compound, source, band gap [eV]
Cu2CdSnS4, measured, 1.37
"BaTiO3 (perovskite, approximate)", measured, 3.2